Experimental results

## Nb3Bi (Pm-3n, A15, highest reported, composition may deviate from 3:1)
Measured results
superconducting temperature: 4.5 K

## Bi2Sr2CaCu2O8 (film, near-optimal oxygen content, before final anneal)
Measured results
superconducting temperature: 89 K

## EuFe2As1.4P0.6 (I4/mmm, ThCr2Si2 type)
Measured results
superconducting temperature: 30 K

## Bi2Sr2CaCu2O8 (film, Bi-2212, ultrathin film, 2 half-unit-cells thick, on Bi-2201 buffer)
Measured results
superconducting temperature: 24 K

## Sc0.17125Zr0.17125Nb0.17125Ta0.17125Rh0.1575Pd0.1575 (Pm-3m, CsCl type)
Measured results
superconducting temperature: 6.2 K

## Pb0.5Cu0.5SrLaCuO5 (P4/mmm, ceramic, (Pb/Cu)-1201, annealed in N2 at 650 C, nominal oxygen content)
Measured results
superconducting temperature: 36 K

## UBe13 (Fm-3c, NaZn13 type, lower-Tc variant, set by processing)
Measured results
superconducting temperature: 0.75 K

## V3Ga0.7Sn0.3 (Pm-3n, A15)
Measured results
superconducting temperature: 7.2 K

## YBa2Cu3O7 (Pmmm, ortho-I, oxygen content approximately 7)
Measured results
superconducting temperature: 90 K

## Bi2Sr2CaCu2O8
Measured results
superconducting temperature: 84 K

## SrPt2As2 (incommensurate orthorhombic variant of CaBe2Ge2 type)
Measured results
superconducting temperature: 5.2 K

## CHf0.6Nb0.4 (Fm-3m, B1)
Measured results
superconducting temperature: 4.5 K

## SmO0.85F0.15FeAs (1111)
Measured results
superconducting temperature: 43 K

## MoTe2 (Td, exfoliated bilayer)
Measured results
superconducting temperature: 2.5 K

## Ag1.2Mo6Se8 (Mo6PbS8 type)
Measured results
superconducting temperature: 5.9 K

## Sn (I41/amd, tI4 Sn type)
Measured results
superconducting temperature: 3.7 K